formula & method & unit cell \\
\hline
Fe23B6 & experiment & a = 10.67 Å \\